Experimental results

## WC
Experimental results
Vickers or Knoop hardness: 26.48 GPa

## UO2 (Fm-3m, fluorite)
Experimental results
Vickers or Knoop hardness: 5.88 GPa

## VN (Fm-3m, rock salt)
Experimental results
Vickers or Knoop hardness: 14.91 GPa